Reported measurements

Experiments find that Ta6Cl15 (within Ta6 octahedron, for Ta-Ta) has a bond length of 2.92 Å. Experiment gives GaAs (for Ga-As) a bond length of 2.456 Å. Experiment gives V5O9 (mean in octahedron 3 (V5-V6), for V-O) a bond length of 1.951 Å. Experiment gives Am (P63/mmc, dhcp, for Am-Am, 298 K) a bond length of 3.451 Å. Experiment gives AgCl (Fm-3m, rock salt, for Ag-Cl, 298 K) a bond length of 2.77 Å. Experiment gives Ba1.14Mo8O16 (Mo1-Mo2, regular cluster, for Mo-Mo) a bond length of 2.616 Å. Experiment gives (NH4)2SO4 (paraelectric, N(2)-H(8), for N-H, 298 K) a bond length of 0.98 Å. Experiments find that NiO (Fm-3m, NaCl type, for Ni-O) has a bond length of 2.08 Å. Experiment gives NaAlSi3O8 (P-1, low albite, mean, 7-fold Na, for Na-O, 300 K) a bond length of 2.63 Å. Experiment gives Cu(NH3)4SO4(H2O) (mean metal-ammonia distance, for Cu-N) a bond length of 2.032 Å. Experiments find that Mg4Zn7 (C2/m, shortest, for Mg-Zn) has a bond length of 2.9 Å. Experiment gives CuClLaNb2O7 (orthorhombic layered perovskite, shortest of four unequal Cu-Cl distances, for Cu-Cl) a bond length of 2.38 Å. Experiments find that Sr9Ca(PO4)6Cl2 (P63/m, chlorapatite, Eu2+-doped, Sr(I) site, six nearer oxygens, for Sr-O) has a bond length of 2.55 Å. Experiment gives BiOCl (P4/nmm, PbFCl type, for Bi-O) a bond length of 2.31 Å. Experiments find that InSe (R3m, rhombohedral, for In-Se) has a bond length of 2.63 Å. Experiment gives SmBa2Cu3O7 (Pmmm, orthorhombic, Cu(1)-O(1) bond, for Cu-O) a bond length of 1.842 Å. Experiment gives TiO2 (I41/amd, anatase, mean of six cation-oxygen distances in octahedral site, for Ti-O) a bond length of 1.946 Å. Experiments find that In (A6, tetragonal, for In-In) has a bond length of 3.242 Å. Experiments find that (Na3P3O9)2Te(OH)6(H2O)6 (P63/m, for Te-O) has a bond length of 1.923 Å. Experiment gives LaMnO3 (short bonds of Jahn-Teller distorted octahedron, approximate, for Mn-O) a bond length of 1.93 Å. Experiments find that CrF2 (rutile type, the four equal bonds of the octahedron, for Cr-F) has a bond length of 2.01 Å. Experiments find that K2O (Fm-3m, antifluorite, for K-O) has a bond length of 2.79 Å. Experiments find that MnAs (P63/mmc, NiAs type, for Mn-As) has a bond length of 2.57 Å. Experiments find that Mo3Sb7 (Ir3Ge7 type, shortest Sb2-Sb2 contact, between neighbouring cubes, for Sb-Sb) has a bond length of 2.9 Å. Experiment gives Pa (Im-3m, bcc, for Pa-Pa, 1443 K) a bond length of 3.3 Å. Experiments find that Mo6S6Br2 (Chevrel phase, rhombohedral, intracluster, shorter of two distances, for Mo-Mo) has a bond length of 2.719 Å. Experiment gives Sr12Al14O32H2 (mayenite, cage hydride ion to nearest cation, for Sr-H) a bond length of 2.57 Å. Experiment gives BaPt(CN)4(H2O)4 (C2/c, intra-chain Pt-Pt stacking distance, for Pt-Pt) a bond length of 3.321 Å. Experiment gives La2CuO4 (planar oxygen, for Cu-O) a bond length of 1.904 Å. Experiments find that Eu5Sn3S12 (Pmc21, shortest bond at Sn(3) site, for Sn-S) has a bond length of 2.407 Å. Experiments find that (NH4)3ZrF7 (average Zr-F, seven-coordinate Zr, dynamically disordered, for Zr-F) has a bond length of 2.02 Å. Experiment gives FeF3 (Fd-3m, pyrochlore, for Fe-F, 2.5 K) a bond length of 1.926 Å.